composition, source, core-level binding energy [eV]
"Pd(NO3)2 (3d5/2, for Pd)", measured, 338.2
"YBa2Cu3O7 (Cu 2p3/2 main peak, for Cu)", measured, 933.1
"MnCl2 (2p3/2, for Mn)", measured, 642.8
"SiO2 (1s, for O)", measured, 531.7
"MoS2 (P63/mmc, film, 2H, Mo 3d3/2, Mo4+, for Mo)", measured, 233
"ZnS (2p1/2, for S)", measured, 162.8
"Po (4d3/2, for Po)", measured, 500
"ZrO2 (film, 3d3/2, for Zr)", measured, 184.2
"SiC (film, 2p, about one monolayer or less on Si, grown at 950 C, slightly Si-rich, for Si)", measured, 100.5
"Y2O3 (film, 3d5/2, for Y)", measured, 157.5
"(ZrO2)0.97(Y2O3)0.03 (P42/nmc, ceramic, tetragonal, 3d5/2, surface after immersion in simulated body fluid, for Zr, 298 K)", measured, 181.6
"CuO (film, 2p3/2, fitted component of mixed surface layer on Cu, C 1s at 284.8 eV, for Cu)", measured, 934.2
"KCl (2s, for Cl)", measured, 270.3
"MgO (Mg 1s, for Mg)", measured, 1303.9
"Cr (2p3/2, ion etched, for Cr)", measured, 574
"Ni (film, Ni 2p, main metal peak, electroplated on carbon fibre, for Ni)", measured, 852.7
"Tc (3p1/2, for Tc)", measured, 447.6
"Mg3(VO4)2 (powder, V 2p1/2, for V)", measured, 524.9
"K2RuCl6 (3d5/2, for Ru)", measured, 282.4
"LiNi0.8Co0.1Mn0.1O2 (R-3m, powder, α-NaFeO2 type, Ni 2p3/2, fitted Ni3+ component, C 1s at 284.6 eV, for Ni)", measured, 855.4
"Te(OH)6 (4d, for Te)", measured, 45
"MnO (2p3/2, for Mn)", measured, 640.6
"ZrO2 (tetragonal, 3d5/2, for Zr)", measured, 182.7
"Bi (4p1/2, for Bi)", measured, 805